{"formula": "AuI (298.15 K)", "source": "measured", "standard entropy [J/(mol K)]": 111}